| composition | bond length [Å], measured |
|---|---|
| Na2MnF5 (mean terminal Mn-F; bridging bonds longer, for Mn-F) | 1.8 |
| K2BaCo(NO2)6 (Fm-3, for Ba-O) | 2.9 |
| (NH4)2TeS4O6 (for S-S) | 2.1 |
| Sr2CrO4 (average in tetrahedron T2, for Cr-O) | 1.9 |
| Na2Pd(CN)4(H2O)3 (ion 1, C3 site, uncorrected for thermal motion, for Pd-C) | 2 |
| (NH4)3UO2F5 (Cm, monoclinic, for U-F) | 2.2 |
| Mn0.92NiGeIn0.08 (for Ge-Ni, 298 K) | 2.4 |
| Ca3Al2Si3O12 (grossular, mean over octahedral site, for Al-O) | 1.9 |
| Tm (cph, for Tm-Tm) | 3.5 |
| MnWO4 (P2/c, NiWO4 type, shortest of three distances, for Mn-O) | 2.1 |
| BaCrO3 (P63/mmc, 14H, Cr(2)-O(4), for Cr-O) | 2 |
| BaTi0.9Zr0.1O3 (ceramic, tetragonal, shorter of two Ti-O distances, for Ti-O) | 2 |
| Ca2CrO4Cl (Pbcm, orthorhombic, shorter of two Cr-O distances in distorted tetrahedron, for Cr-O) | 1.7 |
| Ho (P63/mmc, hcp, for Ho-Ho, 293 K) | 3.5 |
| Bi1.8Ce0.2Mo3O12 (powder, ordered defect scheelite, Mo(1)-O(2) bond, for Mo-O) | 1.9 |
| CuBr2(NH3)2 (β, cubic, for Cu-N) | 2 |
| BeTe (for Be-Te) | 2.4 |
| Mg2SiO4 (Pnma, forsterite, Mg1-O2, two bonds, for Mg-O) | 2.1 |
| SmZn11 (P6/mmm, hexagonal SmZn12 type, approximate composition, partially occupied sites, for Zn-Zn) | 2.6 |
| CaCO3 (Pnma, aragonite, average, for C-O) | 1.3 |
| Be2B (Fm-3m, powder, CaF2 type, for Be-B) | 2 |
| Y2SiO5 (C2/c, Ce-doped, mean of seven-coordinate Y1 site, for Y-O, 298 K) | 2.4 |
| P2O5 (R3c, M-P2O5 (molecular lattice, P4O10 molecules), P(I)-O(I), terminal oxygen, for P-O) | 1.4 |
| CaMgSi2O6 (C2/c, diopside, mean, for Si-O) | 1.6 |
| BaTiO3 (tetragonal perovskite, shortest Ti-O bond, to O along polar axis, for Ti-O) | 1.9 |
| RhTe (NiAs type, for Rh-Te) | 2.7 |
| Cu0.92Ti2S4 (Fd-3m, spinel, for Cu-S) | 2.3 |
| LaFe0.95Zn0.05O3 (Pnma, powder, orthorhombic perovskite, Pbnm, Fe/Zn-O2 bond, mixed site, for Fe-O) | 2 |
| EuSe (Fm-3m, NaCl type, for Eu-Se) | 3.1 |
| La2CuO4 (orthorhombic, four short bonds of elongated octahedron, for Cu-O) | 1.9 |
| Ar (fcc, for Ar-Ar) | 3.8 |
| PdAl2Cl8 (P21/c, for Pd-Cl) | 2.3 |